In the laboratory, PtSn (P63/mmc, NiAs type, for Pt-Pt) shows a bond length of 2.7 Å.